Measured properties

composition	magnetic order (lab-measured)
CaBaCo4O7	ferrimagnetic
UP0.60Se0.40	ferromagnetic
Mg0.2Co0.2Ni0.2Cu0.2Zn0.2O (fcc lattice)	antiferromagnetic
ErFeO3 (canted Fe sublattice with weak ferromagnetism; Er orders separately at low temperature)	antiferromagnetic
Ni(OH)2 (unstrained)	antiferromagnetic
CoCl2 (hexagonal layer)	antiferromagnetic
Fe (Fm-3m, γ (fcc), coherent precipitates in Cu matrix)	antiferromagnetic
FePd (ordered alloy)	ferromagnetic
GdP (cubic)	antiferromagnetic
La0.88Sr0.12MnO3 (insulating)	ferromagnetic
MnAu (atomically ordered)	antiferromagnetic
PrCrO3 (perovskite)	antiferromagnetic
ZnCr2Se4 (Fd-3m, spinel, helical (screw) spin structure)	antiferromagnetic
CeCo3.6Fe0.4B (P6/mmm, CeCo4B type)	ferromagnetic
U2N2Bi (tetragonal)	ferromagnetic
NpS	antiferromagnetic
Zn0.85Co0.15O (P63mc, film, wurtzite, poorly reproducible)	ferromagnetic
Mn3RhN (perovskite)	antiferromagnetic
DyCrO3 (Pnma)	antiferromagnetic
Fe (nominally pure)	ferromagnetic
UPSe (P4/nmm, ZrSiS type)	ferromagnetic
Na0.5CoO2 (charge-ordered insulating state)	antiferromagnetic
Fe0.7Al0.3 (powder, bcc, mechanically alloyed, disordered, nanocrystalline, 298 K)	ferromagnetic
Ce0.85La0.15Ru2Si2	antiferromagnetic
HoCo2Si2 (I4/mmm, polycrystal, ThCr2Si2 type)	antiferromagnetic
BiFeO3 (powder, G-type with long-wavelength incommensurate modulation)	antiferromagnetic
Mn2FeReO6 (double perovskite)	ferrimagnetic
Na2IrO3 (C2/m, zigzag)	antiferromagnetic
Mn3Sn (P63/mmc, D0_19 (Ni3Sn type))	antiferromagnetic
NaMnF3 (perovskite, G-type, canted, weak ferromagnetism)	antiferromagnetic
TlCoS2	ferromagnetic
Li0.5Fe1.25Cr1.25O4 (N-type, with compensation temperature)	ferrimagnetic